Researchers measured (NH4)2SO4 and found that its ferroelectric Curie temperature is 230 K.
When Fe3B7O13Br (boracite, cubic -43m to orthorhombic mm2 transition) is measured, the ferroelectric Curie temperature is 495 K.
When Te(OH)6(NH4H2PO4)2(NH4)2HPO4 (approximate, second-order transition at 1 bar) is measured, the ferroelectric Curie temperature is 320 K.
When MnWO4 is measured, the ferroelectric Curie temperature is 12 K.
When PbSc0.5Ta0.5O3 (B-site order degree S = 0.7) is measured, the ferroelectric Curie temperature is 294 K.
Researchers measured PbMn0.3Nb0.3Ti0.4O3 (ceramic, tetragonal perovskite) and found that its ferroelectric Curie temperature is 527 K.
When Ge0.1Sn0.9Te (cubic to rhombohedral on cooling) is measured, the ferroelectric Curie temperature is 130 K.
When TbMnO3 (orthorhombic perovskite) is measured, the ferroelectric Curie temperature is 28 K.